Experimental results

compound	formation enthalpy (lab-measured) [kJ/mol]
RbClO4 (298.15 K)	-434.4
NbNi (γ)	-45.2
MoSe1.91 (298.15 K)	-209.4
P4O10 (amorphous, relative to white phosphorus, 298.15 K)	-3042
FeSe (NiAs type, 298 K)	-75
ThN1.32 (292 K)	-431.3
Cd(OH)2 (hexagonal, 298 K)	-561
CdS (298 K)	-144.8